Measured properties

composition & method & density [g/cm³] \\
\hline
H2O (P41212, ice IX) & experiment & 1.2 \\
NaCa2Si3O8(OH) (pectolite, specific gravity) & experiment & 2.9 \\
Yb2O3 & experiment & 9.2 \\
Pu (δ, cubic, phase stable 319 to 451 C) & experiment & 16 \\